{"formula": "Ni52.1Mn27.3Ga20.6 (non-modulated tetragonal martensite)", "source": "measured", "unit cell": "a = 5.46 Å, b = 5.46 Å, c = 6.58 Å"}
{"formula": "Al80Pd10Ru10 (decagonal quasicrystal, period along tenfold axis, rounded, along c)", "source": "measured", "unit cell": "c = 16 Å"}
{"formula": "K0.5Fe2F6 (hexagonal tungsten bronze type)", "source": "measured", "unit cell": "a = 7.38 Å, c = 7.51 Å"}
{"formula": "Cr2N (hexagonal)", "source": "measured", "unit cell": "a = 4.795 Å, c = 4.469 Å"}
{"formula": "CaCO3 (vaterite, orthorhombic cell, structure tentative)", "source": "measured", "unit cell": "a = 4.13 Å, b = 7.15 Å, c = 8.48 Å"}
{"formula": "CaSiO3 (pseudowollastonite, pseudo-hexagonal cell)", "source": "measured", "unit cell": "a = 6.82 Å, c = 19.65 Å"}
{"formula": "Hg3S2Cl2 (γ, orthorhombic)", "source": "measured", "unit cell": "c = 9.349 Å"}
{"formula": "LaOF (P4/nmm, β)", "source": "measured", "unit cell": "a = 4.091 Å, c = 5.836 Å"}
{"formula": "RbTiOAsO4", "source": "measured", "unit cell": "c = 10.764 Å"}
{"formula": "Cu2HgGeS4 (tetragonal, low-temperature modification)", "source": "measured", "unit cell": "a = 5.487 Å"}
{"formula": "CuZrF6(H2O)4", "source": "measured", "unit cell": "a = 5.692 Å, b = 10.07 Å, c = 7.56 Å"}
{"formula": "Cu2CdSiS4 (low-temperature, orthorhombic)", "source": "measured", "unit cell": "c = 6.25 Å"}
{"formula": "ZrRe2 (P63/mmc, MgZn2 type (C14))", "source": "measured", "unit cell": "a = 5.262 Å, c = 8.593 Å"}
{"formula": "Pb2Ti1.5Te0.5O6.5 (Fd-3m, pyrochlore)", "source": "measured", "unit cell": "a = 10.353 Å"}
{"formula": "Bi1.6Pb0.4Sr2Ca2Cu3O10", "source": "measured", "unit cell": "a = 5.413 Å, b = 5.413 Å, c = 37.1 Å"}
{"formula": "CoFe2O4 (Fd-3m, spinel, 298 K)", "source": "measured", "unit cell": "a = 8.38 Å"}
{"formula": "Fe35Cr13Ni3Ti7 (I-43m, polycrystal, α-Mn type, as-cast arc-melted alloy)", "source": "measured", "unit cell": "a = 8.905 Å"}
{"formula": "La (Fm-3m, β (fcc), above 310 °C)", "source": "measured", "unit cell": "a = 5.303 Å"}
{"formula": "(ZrO2)0.9187(Y2O3)0.0813 (cubic, yttria-stabilized)", "source": "measured", "unit cell": "a = 5.132 Å"}
{"formula": "Ni(H2O)6(SnF3)2 (triclinic)", "source": "measured", "unit cell": "a = 6.55 Å, b = 6.73 Å, c = 6.5 Å"}
{"formula": "Ni3P (I-4, powder, Ni3P type, 298 K)", "source": "measured", "unit cell": "a = 8.957 Å"}
{"formula": "CoGa1.5Al0.5O4 (Fd-3m, spinel, quenched from 1073 K)", "source": "measured", "unit cell": "a = 8.258 Å"}
{"formula": "PbI2 (α, hexagonal)", "source": "measured", "unit cell": "a = 4.54 Å"}
{"formula": "Cd0.8In0.2V0.2Cr1.8S4 (Fd-3m, spinel)", "source": "measured", "unit cell": "a = 10.28 Å"}